Rh (3d3/2, for Rh) | experimental | core-level binding energy 312.3 eV